- BaF2: elastic constant C44 (experimental) 25 GPa
- Cr (Im-3m, bcc, 300 K): elastic constant C44 (experimental) 101 GPa
- W: elastic constant C44 (experimental) 161 GPa
- CdTe (298 K): elastic constant C44 (experimental) 20 GPa
- W (Im-3m, bcc, 298 K): elastic constant C44 (experimental) 156 GPa
- Fe72.5Ga27.5 (Im-3m, A2): elastic constant C44 (experimental) 101 GPa
- Ag3AsS3 (R3c, proustite, 298 K): elastic constant C44 (experimental) 10 GPa
- TlBr (cubic, 90 K): elastic constant C44 (experimental) 9.6 GPa